Laboratory data

composition & method & monoclinic angle β [°] \\
\hline
CuTl(PO3)3 & experiment & 96.99 \\
Ca2MgAl2(SiO4)(Si2O7)(OH)2(H2O) (pumpellyite) & experiment & 97.6 \\
VO2 (monoclinic) & experiment & 122.18 \\
Li3V2(PO4)3 (monoclinic) & experiment & 90.59 \\
NaMoO3F & experiment & 110.08 \\
CsTb(SO4)2(H2O)4 & experiment & 93.83 \\
MnNa3P3O10(H2O)12 & experiment & 90 \\
BiPd (powder, α (monoclinic)) & experiment & 101 \\